The energy gap in Cs2Ag2SnS4 amounts to 2.72 eV.

InSn has no energy gap: it is a metal.